- TiB2 (ceramic, hot-pressed): resistivity (lab-measured) 14 μΩ cm
- Am (approximate, bulk and film samples, 298 K): resistivity (lab-measured) 70 μΩ cm
- Cd (electrical conductivity, 373 K): resistivity (lab-measured) 9.3 μΩ cm
- Cu (oxygen-free, 99.95% Cu, 293 K): resistivity (lab-measured) 1.7 μΩ cm
- Cu0.046Ni0.954 (5 wt% Cu, 400 K): resistivity (lab-measured) 19 μΩ cm
- Co (highly purified, vacuum annealed, 293 K): resistivity (lab-measured) 6.3 μΩ cm
- Ni (291 K): resistivity (lab-measured) 7.3 μΩ cm
- TiB2 (film, conductivity, approximate, typical thin film): resistivity (lab-measured) 35 μΩ cm
- MoSi2 (293 K): resistivity (lab-measured) 22 μΩ cm
- W (ideal, residual resistivity subtracted, 295 K): resistivity (lab-measured) 5.3 μΩ cm
- Au (Fm-3m, fcc, 273 K): resistivity (lab-measured) 2.2 μΩ cm
- W (ideally pure, 200 K): resistivity (lab-measured) 3.2 μΩ cm